Measured properties

When GaN (P63mc, wurtzite, in the basal plane) is measured, the static permittivity is 9.6.
Researchers measured BaTiO3 (along c) and found that its static permittivity is 56.
When PbSe (Fm-3m, NaCl type, 300 K) is measured, the static permittivity is 206.
When CdS (hexagonal, clamped, along c) is measured, the static permittivity is 9.5.
When Li2B4O7 (constant stress (unclamped), along a, 298 K) is measured, the static permittivity is 9.3.
Researchers measured CdGa2Se4 (along c) and found that its static permittivity is 8.2.
When ZnSe (low frequency) is measured, the static permittivity is 9.1.
Researchers measured BeO (at 10 GHz, substrate) and found that its static permittivity is 6.6.
When Sc2O3 (50 Hz to 50 kHz, 973 K) is measured, the static permittivity is 20.
When KH2PO4 (in the basal plane) is measured, the static permittivity is 44.
When Al2O3 (R-3c, corundum) is measured, the static permittivity is 10.
When Ca0.7Nd0.3Ti0.7Al0.3O3 (ceramic, perovskite, at microwave frequencies, slow cooled after sintering) is measured, the static permittivity is 44.
Researchers measured SiO2 (quartz, long-wave electrical value, along c) and found that its static permittivity is 4.7.
When CdS (hexagonal 6mm, constant strain (clamped), along c) is measured, the static permittivity is 9.5.
When EuO (Fm-3m) is measured, the static permittivity is 26.
When ZnS (β, cubic, at 1 MHz) is measured, the static permittivity is 8.9.
Researchers measured BN (hexagonal, pyrolytic, at 1 MHz, along a) and found that its static permittivity is 5.
Researchers measured CoO (110 K) and found that its static permittivity is 13.
When Ba3.9Nd9.4Ti18O54 (ceramic, microwave frequency, hot-pressed) is measured, the static permittivity is 88.
When Mg4Ta2O9 (ceramic, at microwave frequency) is measured, the static permittivity is 12.
When BaTiO3 (film, evaporated thin film, at 1 kHz, approximate) is measured, the static permittivity is 200.
When LiGaO2 (orthorhombic, unclamped, along y) is measured, the static permittivity is 6.2.
When ZnO (along a) is measured, the static permittivity is 9.3.
Researchers measured Al2O3 (sapphire, at 1 MHz, along c) and found that its static permittivity is 12.